When LaCo4BH2.8 (P6/mmm, CeCo4B type, 298 K) is measured, the unit cell is a = 5.289 Å, c = 7.14 Å.